It takes about 4.2 eV to lift an electron across the band gap of lutetium iodide (LuI3). The band gap of bismuth telluroiodide is 0.38 eV.